(NH4)Fe(PO4)(H2O) (powder, orthorhombic) | measured | unit cell a = 5.66 Å, b = 8.825 Å, c = 4.826 Å